[experimental] Pt0.95Au0.05 (5 wt% Au): Vickers hardness = 90 kgf/mm²
[experimental] Nb70Ta10Si20 (amorphous, melt-quenched ribbon, 100 g load): Vickers hardness = 805 kgf/mm²